Measured properties

formula	volume thermal expansion coefficient (measured) [10⁻⁶/K]
KTaO3 (cubic, 300 K)	18